Experimental results

formula & method & activation energy of diffusion [eV] \\
\hline
Ag (implanted helium, high-temperature Arrhenius regime, for He) & experiment & 1.5 \\
W (self-diffusion, for W) & experiment & 6.6 \\